Measured properties

Cd(OH)2 (trigonal) by measurement -> standard entropy 88 J/(mol K)
Fe3Si by measurement -> standard entropy 104 J/(mol K)
CuCN (monoclinic) by measurement -> standard entropy 90 J/(mol K)
I2 (298 K) by measurement -> standard entropy 116 J/(mol K)
Al6Si2O13 (mullite, 298 K) by measurement -> standard entropy 275 J/(mol K)
TaCl5 (298 K) by measurement -> standard entropy 222 J/(mol K)
Al2TiO5 (298 K) by measurement -> standard entropy 110 J/(mol K)
Nd2Se3 (298.15 K) by measurement -> standard entropy 224 J/(mol K)
Mn2TiO4 (298 K) by measurement -> standard entropy 169 J/(mol K)
Ca16Al16Si24O80(OH)16 (298.15 K) by measurement -> standard entropy 2390 J/(mol K)
Nd2(SO4)3 (298.15 K) by measurement -> standard entropy 288 J/(mol K)
C (cubic (β)) by measurement -> standard entropy 2 J/(mol K)
H3PO4 by measurement -> standard entropy 111 J/(mol K)
Fe3Se4 (298 K) by measurement -> standard entropy 280 J/(mol K)
BaCrO4 (Pnma, 298 K) by measurement -> standard entropy 159 J/(mol K)
S (orthorhombic, 298 K) by measurement -> standard entropy 32 J/(mol K)